Experimental results

- Pb5Ge2SiO11 (remanent, grown by glass remelting, along c, 298 K): spontaneous polarisation (experimental) 1.51 μC/cm²
- YMnO3: spontaneous polarisation (experimental) 5.5 μC/cm²
- Pb0.95La0.05(Zr0.5Ti0.5)0.9875O3 (ceramic, tetragonal perovskite, PLZT 5/50/50): spontaneous polarisation (experimental) 65 μC/cm²
- YCrO3 (Pnma, from hysteresis loop of leaky dielectric): spontaneous polarisation (experimental) 2 μC/cm²
- La2Ti2O7: spontaneous polarisation (experimental) 5 μC/cm²
- Pb0.8Ba0.2Zn0.2667Nb0.5333Ti0.2O3 (ceramic, saturation polarisation of ceramic from P-E loop, 298 K): spontaneous polarisation (experimental) 12.42 μC/cm²
- BaTiO3 (near the Curie point): spontaneous polarisation (experimental) 20 μC/cm²
- KNbO3 (near the Curie point): spontaneous polarisation (experimental) 26 μC/cm²